Nb0.8Ti0.2 (chemical interdiffusion, smoothed against composition, for Nb, 1273 to 1863 K) by measurement -> activation energy of diffusion 63 kcal/mol
C (P63/mmc, polycrystal, graphite, ZTA high-density graphite, trap-limited, for U) by measurement -> activation energy of diffusion 135 kcal/mol
Zr (polycrystal, β, for Rb, 1153 to 1303 K) by measurement -> activation energy of diffusion 37 kcal/mol
Fe (γ, 2.0 at% C, for C, 1023 to 1573 K) by measurement -> activation energy of diffusion 34 kcal/mol